Measured properties

Pb (Fm-3m, fcc, 293 to 373 K) by measurement -> linear thermal expansion coefficient 29 10⁻⁶/K